Experiments find that Ba2Ce(CO3)3F (zhonghuacerite) has a unit cell of a = 5.07 Å, c = 9.82 Å.